Reported measurements

Experiment gives AgCl (enthalpy, cation Frenkel pair, for Ag) a Frenkel pair formation energy of 140 kJ/mol. Experiment gives AgI (for Ag) a Frenkel pair formation energy of 58 kJ/mol.